Values from experiment

- DyMnO3 (Pnma, powder, orthorhombic distorted perovskite, Birch-Murnaghan fit, 298 K): bulk modulus (experimental) 192 GPa
- Ni (Fm-3m, fcc, isothermal): bulk modulus (experimental) 190.5 GPa
- Al (Fm-3m, fcc, extrapolated to 0 K, 0 K): bulk modulus (experimental) 79 GPa
- (Mg1.54Li0.23Sc0.23)Si2O6 (Pbcn, protopyroxene Pbcn): bulk modulus (experimental) 130 GPa
- DyMn2 (Fd-3m, C15): bulk modulus (experimental) 63.2 GPa
- Mg1.8Fe0.2SiO4 (olivine, adiabatic, isotropic average, 300 K): bulk modulus (experimental) 129.3 GPa
- Ag (200 K): bulk modulus (experimental) 105.7 GPa
- InAs (average of literature values, 300 K): bulk modulus (experimental) 59.1 GPa
- Fe (bcc): bulk modulus (experimental) 170 GPa
- MnO: bulk modulus (experimental) 155.3 GPa
- Ce3Pd20Ge6 (approximate value, 150 K): bulk modulus (experimental) 137.5 GPa
- MgAl2O4: bulk modulus (experimental) 196.2 GPa
- C (diamond, 298 K): bulk modulus (experimental) 446.5 GPa
- Mg10Si3O14(OH)4 (superhydrous phase B, quartz pressure standard): bulk modulus (experimental) 142.6 GPa
- Cu2O (cuprite, low-temperature limit): bulk modulus (experimental) 110 GPa
- Mg3Al2Si3O12 (pyrope, adiabatic): bulk modulus (experimental) 176.6 GPa